Values from experiment

compound & method & refractive index \\
\hline
CaZrAl9O15(BO3) (at 589 nm, painite, least principal value) & experiment & 1.787 \\
InP (F-43m, at 413.3 nm, zincblende) & experiment & 4.395 \\
C (Fd-3m, at 193 nm, diamond, 298 K) & experiment & 2.9 \\
Sn (at 589.3 nm, bulk metal) & experiment & 1.28 \\
SiO2 (at 588.997 nm, quartz, absolute index (relative to vacuum), along c, 1038 K) & experiment & 1.5431 \\
Pb (film, at 1800 nm, 293 K) & experiment & 2.05 \\
ErCl3(H2O)6 (at 589.3 nm, monoclinic, middle principal value) & experiment & 1.582 \\
NdPO4 (P21/c, at 589 nm, monazite, natural mineral, least principal value) & experiment & 1.793 \\
KAlSiO4 (at 589 nm, kalsilite, along c) & experiment & 1.537 \\
ZnS (at 11000 nm) & experiment & 2.1867 \\
TiO2 (film, at 550 nm, deposited at 220 C substrate) & experiment & 2.3 \\
YPO4 (at 589 nm, xenotime, in the basal plane) & experiment & 1.72 \\